In the laboratory, K3CrO8 (I-42m, tetragonal) shows a unit cell of a = 6.71 Å, c = 7.62 Å.
According to lab measurements, Mg2SnO4 (Fd-3m, spinel, quenched from 900 C) has a unit cell of a = 8.64 Å.
According to lab measurements, CoFe0.4Ga1.6O4 (Fd-3m, spinel) has a unit cell of a = 8.33 Å.
In the laboratory, C23.3GdCl3.1 (stage 3 graphite intercalation compound, c-axis identity period (layer repeat)) shows a unit cell of c = 16.42 Å.
According to lab measurements, ErIn3S6 (orthorhombic) has a unit cell of a = 3.9 Å, b = 11.67 Å, c = 21.03 Å.
In the laboratory, Sr0.9La0.1PbO3 (powder, orthorhombic perovskite) shows a unit cell of a = 5.87 Å, b = 5.97 Å, c = 8.3 Å.
In the laboratory, HoNiAl2 (MgCuAl2 type) shows a unit cell of a = 4.07 Å, b = 10.07 Å, c = 6.96 Å.
According to lab measurements, Pu (δ', face-centered tetragonal, face-centered tetragonal cell, 738 K) has a unit cell of a = 4.7 Å, c = 4.49 Å.
According to lab measurements, CoSbS (costibite) has a unit cell of a = 4.87 Å, b = 5.85 Å, c = 3.61 Å.
According to lab measurements, Co71In18N11 (cubic) has a unit cell of a = 3.85 Å.
According to lab measurements, Cu (fcc) has a unit cell of a = 3.62 Å.
In the laboratory, MnTa2O6 (columbite type) shows a unit cell of a = 14.42 Å, b = 5.76 Å, c = 5.09 Å.